Measured properties

Experiment gives Y2W3O12 (powder, orthorhombic, along c, 293 to 1073 K) a linear thermal expansion coefficient of -7.62 10⁻⁶/K. Experiments find that SiC (F-43m, ceramic, 3C, 300 K) has a linear thermal expansion coefficient of 2.47 10⁻⁶/K. Experiment gives Si3N4 (amorphous, film, LPCVD film, contains 4-8 at% H) a linear thermal expansion coefficient of 1.6 10⁻⁶/K. Experiment gives Zr (α, along c, 873 K) a linear thermal expansion coefficient of 14.5 10⁻⁶/K. Experiment gives Al2SiO5 (sillimanite, along c, 298 K) a linear thermal expansion coefficient of 4.2 10⁻⁶/K. Experiment gives Zr (Hf content below 0.01%, along c, 673 K) a linear thermal expansion coefficient of 11.72 10⁻⁶/K. Experiments find that Ge (300 K) has a linear thermal expansion coefficient of 5.82 10⁻⁶/K. Experiments find that Si3N4 (commercial packaging insulator) has a linear thermal expansion coefficient of 2.7 10⁻⁶/K. Experiment gives SiC (ceramic, typical engineering ceramic) a linear thermal expansion coefficient of 5 10⁻⁶/K. Experiments find that Sr5(VO4)3F has a linear thermal expansion coefficient of 10 10⁻⁶/K. Experiments find that NaH3(SeO3)2 (mean over range starting at the 194 K transition, along principal axis 1 in (010) plane, 193 to 243 K) has a linear thermal expansion coefficient of -0.6 10⁻⁶/K. Experiment gives Pu (alpha, 298 K) a linear thermal expansion coefficient of 54 10⁻⁶/K. Experiments find that Al2O3 (R-3c, ceramic, α, dense ceramic, probably mean from room temperature, 1173 K) has a linear thermal expansion coefficient of 8.06 10⁻⁶/K. Experiments find that Al (polycrystal, commercial foil) has a linear thermal expansion coefficient of 24 10⁻⁶/K. Experiment gives Al (293 to 933 K) a linear thermal expansion coefficient of 29.2 10⁻⁶/K. Experiments find that Te (trigonal, average over directions) has a linear thermal expansion coefficient of 16.7 10⁻⁶/K. Experiment gives Al2O3 (corundum, along c) a linear thermal expansion coefficient of 8 10⁻⁶/K. Experiments find that H2O (ice, 83 K) has a linear thermal expansion coefficient of 3.3 10⁻⁶/K. Experiments find that LiYF4 (I41/a, scheelite, along c) has a linear thermal expansion coefficient of 10 10⁻⁶/K. Experiment gives Ti3GeC2 (312 MAX phase, along c) a linear thermal expansion coefficient of 9.1 10⁻⁶/K. Experiment gives Al2O3 (ceramic, α, 298 to 1273 K) a linear thermal expansion coefficient of 8.5 10⁻⁶/K. Experiment gives Al0.73Sc0.27N (P63mc, film, wurtzite, film on Mo/AlN/Si substrate, low-temperature branch, along c, 298 to 873 K) a linear thermal expansion coefficient of 4.4 10⁻⁶/K. Experiment gives Al2SiO5 (andalusite, along b, 298 to 1273 K) a linear thermal expansion coefficient of 9.13 10⁻⁶/K. Experiment gives Y a linear thermal expansion coefficient of 10.6 10⁻⁶/K.